Laboratory data

Measurements on SrTiO3 (Pm-3m, cubic perovskite, Γ-Γ) yield a smallest direct gap of 3.8 eV.

By experiment, one obtains for AlAs (Gamma-valley transition) a smallest direct gap of 3.0 eV.

Measurements on SnSe2 (P-3m1, CdI2 type, allowed direct transitions, optical absorption edge, 77 K) yield a smallest direct gap of 2.0 eV.

Measurements on Al0.7Ga0.3As (film, p-type Ge-doped 1e18 cm-3) yield a smallest direct gap of 2.4 eV.

Measurements on AlAs (300 K) yield a smallest direct gap of 3.0 eV.

Measurements on Cu1.85Se (film) yield a smallest direct gap of 2.2 eV.

Measurements on GaP (cubic) yield a smallest direct gap of 2.7 eV.

Measurements on GaP0.7As0.3 (polycrystal, 1e+17 carriers per cm³, electroreflectance, 300 K) yield a smallest direct gap of 2.3 eV.

By experiment, one obtains for GaP (F-43m, zincblende, Γ15v to Γ1c) a smallest direct gap of 2.8 eV.

Measurements on SrFe12O19 yield a smallest direct gap of 1.7 eV.

Measurements on BeTe (F-43m, zinc blende, optical reflection, 300 K) yield a smallest direct gap of 4.1 eV.

Measurements on ZnGeP2 (I-42d, chalcopyrite, at Gamma, 298 K) yield a smallest direct gap of 2.3 eV.